Experimental results

| formula | unit cell, measured |
|---|---|
| AmO2 | a = 5.389 Å |
| NiFe2O4 (film, spinel, LPE film on MgO, 298 K) | a = 8.364 Å |
| CdHg4O4(CrO4) (298 K) | a = 6.985 Å, b = 12.802 Å, c = 19.227 Å |
| Al4(PO4)3(OH)3 (trolleite, monoclinic) | c = 7.142 Å |